Laboratory data

[experimental] C (monolayer, graphene, single layer, in the basal plane): thermal conductivity = 4100 W/(m K)
[experimental] Rh (873 K): thermal conductivity = 125 W/(m K)
[experimental] UO2 (ceramic, sintered, 1000 K): thermal conductivity = 3.7 W/(m K)
[experimental] In (I4/mmm, tetragonal, In type): thermal conductivity = 81.6 W/(m K)
[experimental] BN (hexagonal, pyrolytic, along c): thermal conductivity = 1.3 W/(m K)
[experimental] V (293 K): thermal conductivity = 29.2 W/(m K)
[experimental] C (Fd-3m, diamond, type IIa, 400 K): thermal conductivity = 1540 W/(m K)
[experimental] U (589 K): thermal conductivity = 31.33 W/(m K)